Gallium telluride (GaTe) exhibits a band gap of approximately 1.66 eV.

BGSe is characterized by a band gap of around 2.64 eV.